Measured properties

## KGd(SO4)2(H2O) (P21/c, at 488 nm, least principal value, 298 K)
Experimental results
refractive index: 1.554

## MgCr2O4 (at 589 nm, picrochromite, cubic)
Experimental results
refractive index: 2

## Be3Al2Si6O18 (at 589 nm, beryl, natural emerald, trace Cr, Burbar Colombia, in the basal plane)
Experimental results
refractive index: 1.576

## Ca3Si3O9 (at 589 nm, wollastonite-1T, greatest principal value)
Experimental results
refractive index: 1.634

## YVO4 (average index)
Experimental results
refractive index: 2.1

## Ca3Al2(SiO4)3 (Ia-3d, at 589 nm, garnet, pure synthetic end member)
Experimental results
refractive index: 1.734

## ZrSiO4 (I41/amd, zircon, red light, along c)
Experimental results
refractive index: 1.97

## TiO2 (I41/amd, anatase, pigment)
Experimental results
refractive index: 2.55

## CaCO3 (R-3c, at 771.1 nm, calcite, relative to air, along c)
Experimental results
refractive index: 1.4826

## ZnO (P63mc, wurtzite, average between LO phonon and gap (n infinity), in the basal plane, 298 K)
Experimental results
refractive index: 1.9

## Ca3(AsO4)2(H2O)9 (at 589 nm, greatest principal value)
Experimental results
refractive index: 1.593

## CaCO3 (P63/mmc, at 589 nm, vaterite, synthetic, along c)
Experimental results
refractive index: 1.65

## LaBGeO5 (at 632.8 nm, undoped, along c, 296 K)
Experimental results
refractive index: 1.8558

## GaAs (at 1020 nm, cubic -43m)
Experimental results
refractive index: 3.5

## Al2O3 (R-3c, corundum, red light, along c)
Experimental results
refractive index: 1.7592

## Ca2Al2SiO7 (at 589 nm, gehlenite, least principal value)
Experimental results
refractive index: 1.658

## MgSO4(H2O)4 (at 589 nm, starkeyite, least principal value)
Experimental results
refractive index: 1.49

## Bi4Si3O12
Experimental results
refractive index: 2.06

## KCl (film, mid-infrared coating material)
Experimental results
refractive index: 1.47

## Pb5(AsO4)3Cl (at 405 nm, mimetite, along c)
Experimental results
refractive index: 2.239

## Mg0.30Zn0.70O (film, at 632.8 nm, hexagonal)
Experimental results
refractive index: 1.78

## KCu7TeO4(SO4)5Cl (P4/ncc, at 589 nm, nabokoite, along c)
Experimental results
refractive index: 1.773

## CsI (infrared optical material)
Experimental results
refractive index: 1.74

## LiNbO3 (at 632.8 nm, 3m, along c)
Experimental results
refractive index: 2.187

## RbBr (at 488 nm)
Experimental results
refractive index: 1.56

## Ag3SbS3 (at 670.8 nm, pyrargyrite, natural mineral, along c)
Experimental results
refractive index: 2.881

## C (Fd-3m, at 10000 nm, diamond, natural diamond)
Experimental results
refractive index: 2.3756

## Ca10(PO4)6(OH)2 (P63/m, at 589 nm, hydroxyapatite, along c)
Experimental results
refractive index: 1.647

## (NH4)4Th(SO4)4(H2O)2 (middle principal value)
Experimental results
refractive index: 1.553

## Tl2Mg(SO4)2(H2O)6 (at 589 nm, middle principal value)
Experimental results
refractive index: 1.5884

## FeAsO4(H2O)2 (Pbca, at 589 nm, scorodite, natural mineral, middle principal value)
Experimental results
refractive index: 1.795

## B (R-3m, at 500 nm, β-rhombohedral)
Experimental results
refractive index: 3.3